Si (Fd-3m, diamond, indirect gap) by measurement -> temperature slope of the gap -0.28 meV/K
Mg2Sn by measurement -> temperature slope of the gap -0.35 meV/K
CdInSe2 (tetragonal (β), thermal gap, conductivity) by measurement -> temperature slope of the gap -0.1 meV/K
SiC (6H, optical measurements, 6 to 200 K) by measurement -> temperature slope of the gap -0.33 meV/K
AlAs (zincblende, 300 K) by measurement -> temperature slope of the gap -0.4 meV/K
InP (direct) by measurement -> temperature slope of the gap -0.3 meV/K
SiC (alpha, indirect gap, optical transmission) by measurement -> temperature slope of the gap -0.33 meV/K
GaAs (direct gap, Faraday rotation, 80 to 300 K) by measurement -> temperature slope of the gap -0.4 meV/K
MgO by measurement -> temperature slope of the gap -1 meV/K
Ge (linear temperature dependence) by measurement -> temperature slope of the gap -0.39 meV/K
GaN by measurement -> temperature slope of the gap -0.37 meV/K
AlP (F-43m, zincblende, 77 to 300 K) by measurement -> temperature slope of the gap -0.26 meV/K
MgSiP2 (main feature of spectrum, photoconductivity, 77 to 300 K) by measurement -> temperature slope of the gap -0.45 meV/K